Experimental results

[measured] MnF3 (C2/c, powder, monoclinic, VF3 type, shortest of three pairs in distorted octahedron, for Mn-F, 291 K): bond length = 1.79 Å
[measured] TiO2 (P42/mnm, rutile, shortest O-O distance in octahedron, for O-O): bond length = 2.525 Å
[measured] Co2N (oP6, for Co-Co): bond length = 2.63 Å
[measured] MgF2 (rutile type, the other two bonds of the octahedron, for Mg-F): bond length = 1.984 Å
[measured] Ca4(F1.5(OH)0.5)Si2O7 (cuspidine, average over silicate tetrahedra, for Si-O): bond length = 1.619 Å
[measured] Cu(NH3)4(CuBr2)2 (I4/mmm, Cu(II) site, for Cu-N): bond length = 2 Å
[measured] KNiF3 (Pm-3m, cubic perovskite, for K-F): bond length = 2.837 Å
[measured] BaF2 (Fm-3m, fluorite, for Ba-F): bond length = 2.69 Å
[measured] Mn3GaC (polycrystal, cubic antiperovskite, for Mn-C, 300 K): bond length = 1.949 Å
[measured] KAgSe (P4/nmm, PbFCl type, for Ag-Se): bond length = 2.79 Å
[measured] SbCl5(POCl3) (donor-acceptor bond in molecular adduct, for Sb-O): bond length = 2.17 Å
[measured] AlN (P63mc, wurtzite, single longer bond, for Al-N, along c): bond length = 1.917 Å
[measured] NH4I (for N-H): bond length = 1.053 Å
[measured] RuAs2 (loellingite, for As-As, 298 K): bond length = 2.475 Å
[measured] TcCl4 (Pbca, longest, bridging Cl perpendicular to chain, for Tc-Cl): bond length = 2.49 Å
[measured] La(Fe0.90Al0.10)13 (amorphous, for Fe-Fe): bond length = 2.55 Å
[measured] MoCl5 (C2/m, NbCl5 type, terminal Cl, for Mo-Cl): bond length = 2.24 Å
[measured] Pu (Im-3m, ε, high-temperature phase, for Pu-Pu): bond length = 3.15 Å
[measured] TiO2 (rutile type, other two of the six M-X bonds, for Ti-O): bond length = 1.98 Å
[measured] PtTa2Se7 (C2/m, for Se-Se, 123 K): bond length = 2.597 Å
[measured] Gd (α, hP2, for Gd-Gd, 298 K): bond length = 3.572 Å
[measured] Re (to 6 neighbours in same close-packed layer, for Re-Re, 298 K): bond length = 2.761 Å
[measured] Co3S4 (Fd-3m, linnaeite, octahedral site, for Co-S): bond length = 2.269 Å
[measured] Fe0.85Cu0.15NbO4 (P2/c, polycrystal, monoclinic, nominal composition, for Fe-O, 298 K): bond length = 1.9 Å
[measured] NbS2Cl2 (metal-metal distance within pair, paired phase, for Nb-Nb): bond length = 2.9 Å
[measured] Hg (R-3m, A10, for Hg-Hg): bond length = 2.999 Å
[measured] Dy4B4O11F2 (C2/c, mean in BO3 groups, for B-O, 293 K): bond length = 1.376 Å
[measured] KOH (P21, monoclinic, shortest of distorted octahedron, for K-O, 298 K): bond length = 2.69 Å
[measured] TiO2 (P42/mnm, rutile, for Ti-O): bond length = 1.959 Å
[measured] Cr (for Cr-Cr): bond length = 2.5 Å
[measured] Co (hcp, for Co-Co): bond length = 2.52 Å
[measured] CsCoCl3 (for Co-Cl): bond length = 2.45 Å